Task: give the experimental result for Si ((111) face, n-type, (7x7)i reconstructed interface, zero-bias, ideality factor 1.05, with Ag, 298 K).
Answer: Schottky barrier for electrons 0.69 eV